Reported measurements

Zn0.9Li0.1O (P63mc, ceramic, wurtzite, corrected from ceramic to single-crystal value using measured grain orientation, along c) by measurement -> spontaneous polarisation 0.9 μC/cm²
Zn0.9Li0.1O (ceramic, wurtzite, corrected for preferred orientation of ceramic, 298 K) by measurement -> spontaneous polarisation 0.9 μC/cm²
HBr (solid, 83 K) by measurement -> spontaneous polarisation 0.4 μC/cm²
KH2AsO4 (maximum, at the Curie point, along c) by measurement -> spontaneous polarisation 5 μC/cm²
Ca3CoMnO6 (R-3c) by measurement -> spontaneous polarisation 0.009 μC/cm²
Gd2(MoO4)3 (β, along c) by measurement -> spontaneous polarisation 0.2 μC/cm²
Bi4Ti3O12 (approximate, along a) by measurement -> spontaneous polarisation 50 μC/cm²
YMn2O5 (Pbam) by measurement -> spontaneous polarisation 0.1 μC/cm²
Bi4Ti3O12 (ferroelectric monoclinic, approximate, component along a, along a) by measurement -> spontaneous polarisation 50 μC/cm²
LiTaO3 (LiNbO3 type, maximum spontaneous polarisation) by measurement -> spontaneous polarisation 50 μC/cm²
Gd2(MoO4)3 (373 K) by measurement -> spontaneous polarisation 0.15 μC/cm²
BiFeO3 (approximate value, along [111]) by measurement -> spontaneous polarisation 100 μC/cm²
K0.95Li0.05Ta0.31Nb0.69O3 (poled crystal, along [001], 298 K) by measurement -> spontaneous polarisation 5 μC/cm²
Bi4Ti3O12 (Fmm2) by measurement -> spontaneous polarisation 50 μC/cm²
YMnO3 (P63cm, hexagonal) by measurement -> spontaneous polarisation 5.5 μC/cm²
KH2PO4 (temperature not clearly stated, along c) by measurement -> spontaneous polarisation 4.75 μC/cm²
BaTiO3 (perovskite, along c, 296 K) by measurement -> spontaneous polarisation 26 μC/cm²
Li(N2H5)SO4 (along [001]) by measurement -> spontaneous polarisation 0.3 μC/cm²
Sr4K2Nb10O30 (298 K) by measurement -> spontaneous polarisation 25 μC/cm²
Bi0.48Na0.44K0.04Ba0.04TiO3 (film, remanent polarisation) by measurement -> spontaneous polarisation 30 μC/cm²
NaSr2Nb5O15 (tungsten bronze type) by measurement -> spontaneous polarisation 29 μC/cm²
LiTaO3 (approximate value, along c, 298 K) by measurement -> spontaneous polarisation 50 μC/cm²
Li(N2H5)SO4 (along c, 298 K) by measurement -> spontaneous polarisation 0.3 μC/cm²
BiFeO3 (rhombohedrally distorted perovskite, approximate, pseudocubic direction, high-purity crystal, along [111]) by measurement -> spontaneous polarisation 100 μC/cm²
BaTiO3 (saturation polarization) by measurement -> spontaneous polarisation 26 μC/cm²
KNO3 (R3m, along [001]) by measurement -> spontaneous polarisation 8 μC/cm²
SbSI (approximate value, near the first-order Curie transition) by measurement -> spontaneous polarisation 10 μC/cm²
LiNbO3 (R3c, ferroelectric, along c, 298 K) by measurement -> spontaneous polarisation 70 μC/cm²
LiKSr4Nb10O30 (tungsten bronze type) by measurement -> spontaneous polarisation 28 μC/cm²
BaTiO3 (tetragonal perovskite, saturation polarisation, 296 K) by measurement -> spontaneous polarisation 26 μC/cm²
BaTiO3 (P4mm, tetragonal perovskite, remanent polarisation, along [001], 298 K) by measurement -> spontaneous polarisation 27 μC/cm²
BaTiO3 (perovskite, saturation value) by measurement -> spontaneous polarisation 26 μC/cm²